Measured properties

[lab-measured] GaF3 (hexagonal): formation enthalpy = -1163 kJ/mol
[lab-measured] FeO(OH) (orthorhombic): formation enthalpy = -559 kJ/mol
[lab-measured] Ga2S3 (cubic): formation enthalpy = -510 kJ/mol
[lab-measured] W3O (298.15 K): formation enthalpy = -316 kJ/mol
[lab-measured] AgCl (cerargyrite, 298.15 K): formation enthalpy = -127 kJ/mol
[lab-measured] FeSi: formation enthalpy = -73.6 kJ/mol
[lab-measured] RuO4: formation enthalpy = -239.3 kJ/mol
[lab-measured] K2SeO4 (derived from Gibbs energy of dissolution and entropy, 298.15 K): formation enthalpy = -1112.5 kJ/mol